Q: What formation enthalpy has been measured for K2PtCl6 (298 K)?
A: -1238.5 kJ/mol.

Q: What formation enthalpy has been measured for InCl2 (orthorhombic, 298 K)?
A: -362.8 kJ/mol.

Q: What formation enthalpy has been measured for FeSe (298 K)?
A: -75.3 kJ/mol.

Task: give the experimental result for TaCl2.5.
Answer: formation enthalpy -474 kJ/mol

Task: give the experimental result for PdCl2 (Pnnm, 298 K).
Answer: formation enthalpy -189.9 kJ/mol

Task: give the experimental result for Ca2Al2Si3O10(OH)2 (prehnite, 298 K).
Answer: formation enthalpy -6202 kJ/mol

Task: give the experimental result for Mg3Sb2 (298 K).
Answer: formation enthalpy -330.6 kJ/mol

Task: give the experimental result for ReSi2 (nominal disilicide, real composition probably ReSi1.75, 298 K).
Answer: formation enthalpy -90.3 kJ/mol

Q: What formation enthalpy has been measured for NaF (298.15 K)?
A: -573.65 kJ/mol.

Task: give the experimental result for ICl.
Answer: formation enthalpy -35 kJ/mol

Task: give the experimental result for Cu2ZnSnSe4 (298 K).
Answer: formation enthalpy -391.91 kJ/mol

Q: What formation enthalpy has been measured for ThC1.94 (298 K)?
A: -146 kJ/mol.